Values from experiment

According to lab measurements, KPb2Br5 (monoclinic) has a unit cell of a = 9.26 Å, b = 8.37 Å, c = 13.03 Å. According to lab measurements, SiP2O7 (Pa-3, powder, cubic high-temperature form) has a unit cell of a = 7.46 Å. In the laboratory, (NH4)2CuCl4(H2O)2 (P42/mnm) shows a unit cell of a = 7.58 Å, c = 7.96 Å. According to lab measurements, CsVCrF6 (Fd-3m, RbNiCrF6 type) has a unit cell of a = 10.44 Å.